Measured properties

Researchers measured Mg2SiO4 (polycrystal, spinel) and found that its volume thermal expansion coefficient is 19 10⁻⁶/K.
Researchers measured Nb2O5 (from lattice parameter fit, monoclinic cell, 298 to 1073 K) and found that its volume thermal expansion coefficient is 8.8 10⁻⁶/K.
When SiO2 (amorphous, 273 to 353 K) is measured, the volume thermal expansion coefficient is 1.3 10⁻⁶/K.
Researchers measured Hg (solid, solid near melting point) and found that its volume thermal expansion coefficient is 171 10⁻⁶/K.
Researchers measured Mg0.26Fe1.74SiO4 (Pnma, olivine, natural sample, 293 to 873 K) and found that its volume thermal expansion coefficient is 34 10⁻⁶/K.
Researchers measured Pb and found that its volume thermal expansion coefficient is 79 10⁻⁶/K.
When NaAlSi3O8 (albite, 1073 K) is measured, the volume thermal expansion coefficient is 33 10⁻⁶/K.
Researchers measured SrB2Si2O8 (powder, pekovite, 1173 K) and found that its volume thermal expansion coefficient is 25 10⁻⁶/K.
When Ta (three times linear coefficient) is measured, the volume thermal expansion coefficient is 20 10⁻⁶/K.
Researchers measured Cu (300 K) and found that its volume thermal expansion coefficient is 49 10⁻⁶/K.
When Fe (ferrite (bcc), mean coefficient) is measured, the volume thermal expansion coefficient is 44 10⁻⁶/K.
When SbI3 (R-3, 194 to 290 K) is measured, the volume thermal expansion coefficient is 170 10⁻⁶/K.